Reported measurements

MgSO4(H2O)7 (at 590 nm, epsom salt, middle principal value) | measured | refractive index 1.455
Si (film, infrared) | measured | refractive index 3.5
Be(NH2SO3)2 (at 589 nm, greatest principal value) | measured | refractive index 1.567
SnO2 (P42/mnm, at 589 nm, cassiterite, in the basal plane) | measured | refractive index 2
K3Na8Fe(SO4)6(NO3)2(H2O)6 (at 589 nm, ungemachite, along c) | measured | refractive index 1.449
KH2PO4 (KDP, in the basal plane) | measured | refractive index 1.51
TiO2 (film, at 640 nm, ALD film, 60 nm thick, 338 K) | measured | refractive index 2.3691
NaNO2 (Imm2, at 589 nm, β, least principal value) | measured | refractive index 1.35
CaMn4(SiO3)5 (at 589 nm, middle principal value) | measured | refractive index 1.731
BaF2 (at 10600 nm) | measured | refractive index 1.39
KAuClBr3 (at 589 nm, greatest principal value) | measured | refractive index 2.15
LiAlSi2O6 (at 589 nm, spodumene, single value for birefringent crystal) | measured | refractive index 1.68
Gd2(MoO4)3 (at 1064.2 nm, orthorhombic, middle principal value) | measured | refractive index 1.8146
CaSO4 (Cmcm, at 656.3 nm, anhydrite, greatest principal value) | measured | refractive index 1.6112
MgAlBO4 (at 589 nm, sinhalite, greatest principal value) | measured | refractive index 1.7065
LiAlSiO4 (at 589 nm, eucryptite, in the basal plane) | measured | refractive index 1.572
LaF3 (at 632.8 nm, 300 K) | measured | refractive index 1.601
Ca5(AsO4)3Cl (P63/m, at 589 nm, turneaureite, natural mineral with minor Mn, P, F, along c) | measured | refractive index 1.7
Fe3(OH)2(Si2O5)2 (at 589 nm, middle principal value) | measured | refractive index 1.618
SiC (at 193.7 nm, hexagonal, in the basal plane) | measured | refractive index 4.05
Mg7Si8O22(OH)2 (at 589 nm, anthophyllite, synthetic end-member, middle principal value) | measured | refractive index 1.602
Ca5Si6O16(OH)2 (at 589 nm, riversideite) | measured | refractive index 1.601
MnSO4(H2O)5 (at 589 nm, jokokuite, greatest principal value) | measured | refractive index 1.517
ZnS (powder, pigment, mean index) | measured | refractive index 2.37
GaAs (at 633 nm) | measured | refractive index 3.856
ZnS (F-43m, at 589 nm, sphalerite, natural mineral) | measured | refractive index 2.42
CaF2 (Fm-3m, at 486.133 nm, fluorite, natural crystal, 297 K) | measured | refractive index 1.437
PbCl2 (at 589 nm, cotunnite, middle principal value) | measured | refractive index 2.217
CaAl2(CO3)2(OH)4(H2O)3 (P-1, at 589 nm, alumohydrocalcite, middle principal value) | measured | refractive index 1.562
Li2Si2O5 (Cc, at 589 nm, least principal value) | measured | refractive index 1.547
NH4FeF4 (at 589 nm, middle principal value) | measured | refractive index 1.502
Mg2Al4O6SiO4 (at 589 nm, sapphirine, greatest principal value) | measured | refractive index 1.715